compound	highest zone-centre phonon (experimental) [cm⁻¹]
NH4Cl (P-43m, low-temperature ordered cubic (CsCl-type), LO component of internal NH4 vibration nu3(F2), low-temperature phase)	3159
Hg2Br2 (I4/mmm, tetragonal, A1g mode, 300 K)	221
Fe2.6Ti0.4O4 (titanomagnetite, A1g Raman mode, Lorentzian fit)	658.7
InP (F-43m, zincblende, LO mode)	345
Fe2.4Ti0.6O4 (titanomagnetite, A1g Raman mode, Lorentzian fit)	647.5
KTaO3 (Pm-3m, cubic perovskite, 463 K)	838
CdS (P63mc, wurtzite, E1 and A1 LO)	305
CdGa2Se4 (I-4, B (LO) mode)	279
ZnO (P63mc, wurtzite, E1(LO), bulk)	591
Ga2O3 (C2/m, β, Ag(10), highest Raman-active mode, 298 K)	763
RbMnF3 (Pm-3m, cubic perovskite, LO mode, 300 K)	452
HfS3 (P21/m, ZrSe3 type, Bu mode, S-S pair stretch)	525